Values from experiment

composition, source, reflectance [%]
"FeAs2 (at 370 nm, löllingite, in air, unpolarised, mean over grains, natural mineral)", measured, 51.8
InSb (at 413.3 nm), measured, 41.6
"AuAgTe4 (P2/c, at 580 nm, sylvanite, R1, lower-reflectance polarisation, polished section)", measured, 51
"Pd2SnCu (Pmmm, at 580 nm, cabriite, R1, polarised, natural mineral)", measured, 47.4
"TlSb4.36As0.64S8 (P21/c, at 580 nm, parapierrotite, R1, lower polarised reflectance)", measured, 28.6
"Cu3AsS4 (Pmn21, at 640 nm, enargite, R1, minimum, polarised)", measured, 26.8
"HgTe (at 540 nm, coloradoite)", measured, 33.9
"NiSb (P63/mmc, at 546 nm, breithauptite, in the basal plane)", measured, 48.2